Laboratory data

Experiments find that SiO2 (quartz, approximate specific gravity of mineral) has a density of 2.6 g/cm³.
Experiment gives Zn(NH2)2 (amorphous, 298 K) a density of 2.1 g/cm³.
Experiments find that Hg2Br2 (I4/mmm) has a density of 7.5 g/cm³.
Experiment gives H2O (Cmc21, ice XI, 5 K) a density of 0.93 g/cm³.
Experiment gives CuFeS1.8 (powder, γ-chalcopyrite, tetragonal) a density of 4.3 g/cm³.
Experiments find that Ca3Al2Si3O12 (grossular, natural, 298 K) has a density of 3.6 g/cm³.
Experiment gives Mg1.84Fe0.16SiO4 (olivine, 298 K) a density of 3.3 g/cm³.
Experiment gives KAl3Si3O10(OH)2 (muscovite, specific gravity) a density of 2.7 g/cm³.
Experiment gives Ag2Se (288 K) a density of 8.2 g/cm³.
Experiments find that Rb has a density of 1.6 g/cm³.
Experiment gives NiAl2O4 (cubic, theoretical (full) density) a density of 4.5 g/cm³.
Experiments find that Cs2ZnSn3Se8 (orthorhombic, calculated from X-ray cell) has a density of 4.8 g/cm³.
Experiment gives BaPt5 (P6/mmm, CaCu5 type, X-ray density) a density of 16 g/cm³.
Experiment gives NH4ClO4 (solid, given as specific gravity) a density of 1.9 g/cm³.
Experiment gives Ca3(AsO4)2(H2O)11 (P-1, phaunouxite, measured specific gravity) a density of 2.3 g/cm³.
Experiment gives MnS2 (Pa-3, hauerite (pyrite type), natural mineral, specific gravity) a density of 3.5 g/cm³.